{"formula": "LaMnO3 (R-3c, perovskite, R-3c)", "source": "lab-measured", "unit cell": "a = 5.528 Å, c = 13.345 Å"}
{"formula": "Cu3HoS3 (P-3, trigonal)", "source": "lab-measured", "unit cell": "a = 3.876 Å, c = 6.349 Å"}
{"formula": "RbMnF3 (perovskite, cubic or pseudocubic perovskite cell)", "source": "lab-measured", "unit cell": "a = 4.25 Å"}
{"formula": "Mn0.3Zn0.7Fe2O4 (Fd-3m, spinel)", "source": "lab-measured", "unit cell": "a = 8.466 Å"}
{"formula": "Ce3InN0.9 (cubic)", "source": "lab-measured", "unit cell": "a = 5.043 Å"}
{"formula": "NiAl (stoichiometric, 298 K)", "source": "lab-measured", "unit cell": "a = 2.887 Å"}
{"formula": "Ru2S2(NH3)10Cl4(H2O)2", "source": "lab-measured", "unit cell": "a = 11.673 Å, b = 7.216 Å, c = 25.782 Å"}
{"formula": "Fe1.18Ti1.82O5 (pseudobrookite, 298 K)", "source": "lab-measured", "unit cell": "a = 9.801 Å, b = 10.031 Å, c = 3.745 Å"}